When Ca5(SiO4)2CO3 (P21/c, at 589 nm, spurrite, middle principal value) is measured, the refractive index is 1.674.
Researchers measured CsCl (at 226 nm) and found that its refractive index is 1.8226.
When Ca2Mg0.6Al0.8Si1.6O7 (at 589 nm, melilite, along c) is measured, the refractive index is 1.649.
Researchers measured Al2O3 (R-3c, at 589 nm, corundum, mean over directions) and found that its refractive index is 1.77.
When As2S3 (amorphous, infrared-transmitting glass) is measured, the refractive index is 2.41.
When MnBO3H (at 589 nm, sussexite, greatest principal value) is measured, the refractive index is 1.732.
When Sb2S3 (at 589 nm, stibnite, greatest principal value) is measured, the refractive index is 5.12.
When InAs (zinc blende) is measured, the refractive index is 3.25.
When As2S3 (amorphous, at 587.6 nm) is measured, the refractive index is 2.65.
Researchers measured NaAlSi2O6 (at 589 nm, jadeite, greatest principal value) and found that its refractive index is 1.663.
Researchers measured Ag3AsS3 (at 589 nm, proustite, least principal value) and found that its refractive index is 2.79.
When NaAl(SO4)2(H2O)12 (Pa-3, at 686 nm, soda alum) is measured, the refractive index is 1.4356.